Measured properties

By experiment, one obtains for UO2Cl2 a melting point of 850.15 K.
By experiment, one obtains for Sn (β) a melting point of 504.9 K.
Measurements on TiO2 (P42/mnm, rutile) yield a melting point of 2100 K.
Measurements on CO (solid, triple point) yield a melting point of 68.1 K.
Measurements on N2 (solid) yield a melting point of 62.1 K.
Measurements on FeCl2 (trigonal) yield a melting point of 947 K.
By experiment, one obtains for MgO (periclase) a melting point of 3125 K.
By experiment, one obtains for Al2O3 (powder, in vacuum, tungsten container, 0.0222% impurities) a melting point of 2323.5 K.
By experiment, one obtains for Rh (freezing point, IPTS-68 scale) a melting point of 2236 K.
By experiment, one obtains for MoV a melting point of 2623 K.
By experiment, one obtains for WF6 (I) a melting point of 275.1 K.
By experiment, one obtains for HCl (I) a melting point of 158.94 K.
Measurements on CaNa4(P3O9)2 (congruent) yield a melting point of 1006 K.
By experiment, one obtains for LiFeP2O7 (congruent, approximate) a melting point of 1263 K.
By experiment, one obtains for Cu2CdGeS4 a melting point of 1288 K.
Measurements on Al2O3 (approximate value) yield a melting point of 2320 K.
Measurements on O2 (β-F2 type) yield a melting point of 54.8 K.
Measurements on F2 (solid, triple point, from Simon fit to measured melting line) yield a melting point of 53.481 K.
Measurements on HgI2 (β) yield a melting point of 523 K.
Measurements on PbB4O7 yield a melting point of 1048 K.
Measurements on NH4Al(SO4)2(H2O)12 (congruent) yield a melting point of 367 K.
Measurements on O2 (solid, triple point) yield a melting point of 54.39 K.
Measurements on Al23O27N5 yield a melting point of 2410 K.
By experiment, one obtains for HCN a melting point of 259.7 K.
By experiment, one obtains for MoO3 (orthorhombic) a melting point of 1068 K.
By experiment, one obtains for GaI3 (orthorhombic) a melting point of 486 K.
Measurements on AgCl yield a melting point of 728.6 K.
Measurements on Hg (solid, triple point, ITS-90 fixed point) yield a melting point of 234.32 K.
Measurements on K2ZnCl4 yield a melting point of 719 K.
By experiment, one obtains for Si (diamond) a melting point of 1687 K.
By experiment, one obtains for RuSi (Pm-3m, β, B2) a melting point of 2123 K.
By experiment, one obtains for NF3 (solid) a melting point of 66.4 K.